- Mg5(CO3)4(OH)2(H2O)4 (P21/c, at 589 nm, hydromagnesite, least principal value): refractive index (experimental) 1.527
- Si (film, at 600 nm, evaporated): refractive index (experimental) 4.35
- CsCe(SO4)2(H2O)4 (P21/c, at 665 nm, least principal value): refractive index (experimental) 1.53
- Si3N4 (amorphous, film, LPCVD at 700-850 C): refractive index (experimental) 2.01
- Pb0.503Si0.497O1.497 (amorphous, at 632.8 nm, quenched PbO-SiO2 glass): refractive index (experimental) 1.911
- NH4B5O8(H2O)4 (at 589 nm, orthorhombic, middle principal value): refractive index (experimental) 1.436
- ZnSe (at 1000 nm, cubic): refractive index (experimental) 2.4888
- Ge (Fd-3m, diamond structure): refractive index (experimental) 4.09
- SrF2 (at 266 nm): refractive index (experimental) 1.47
- Fe2(SO4)3(H2O)7 (P21/c, at 589 nm, kornelite, middle principal value): refractive index (experimental) 1.581
- As2O3 (at 589 nm, arsenolite): refractive index (experimental) 1.76
- Ca3Fe2(SiO4)3 (at 589 nm, garnet): refractive index (experimental) 1.89